How wide is the band gap in GaAs0.2Sb0.8? It's around 0.68 eV.

The band gap of Al0.8Ga0.2Sb is around 1.49 eV.